Li2O (298 K) | experimental | standard entropy 37.57 J/(mol K)
SrCl2(H2O)6 (298 K) | experimental | standard entropy 390.8 J/(mol K)
CsCl (298 K) | experimental | standard entropy 100 J/(mol K)
UO2(OH)2 (β, 298.15 K) | experimental | standard entropy 138 J/(mol K)
Sn (298.15 K) | experimental | standard entropy 51.19 J/(mol K)
Cs2MoO4 (rhombic, 298 K) | experimental | standard entropy 248.4 J/(mol K)
Al (fcc, 298 K) | experimental | standard entropy 28.3 J/(mol K)
Na2Ti3O7 (298 K) | experimental | standard entropy 234 J/(mol K)